Reported measurements

[measured] Pa (tetragonal): unit cell = a = 3.945 Å, c = 3.24 Å
[measured] NaMnPO4 (natrophilite, olivine type): unit cell = a = 4.985 Å, b = 10.517 Å, c = 6.314 Å
[measured] Cu2Pb2(SeO4)(SeO3)(OH)4 (schmiederite, monoclinic): unit cell = b = 5.712 Å
[measured] NaAu3Si (Pa-3, cubic cP40): unit cell = a = 8.916 Å
[measured] Gd4Fe2As2Te0.90O4 (I4/mmm, 42214 type): unit cell = a = 3.935 Å, c = 29.369 Å
[measured] Na (P63/mmc, hcp, low-temperature phase, below -233 C): unit cell = a = 3.767 Å, c = 6.154 Å
[measured] NiSSb (P213, NiSSb type): unit cell = a = 5.88 Å
[measured] PrSi (FeB type): unit cell = a = 8.243 Å, b = 3.941 Å, c = 5.918 Å
[measured] CrAs (orthorhombic): unit cell = a = 3.486 Å, b = 6.223 Å
[measured] Ba3ZnTa2O9 (ceramic, perovskite, hexagonal cell, sintered 1650 C, 2 h): unit cell = c = 7.093 Å
[measured] CaTi4(PO4)6 (R-3, NaSiCON type): unit cell = a = 8.375 Å, c = 22.061 Å
[measured] ThC2 (mC12): unit cell = b = 4.24 Å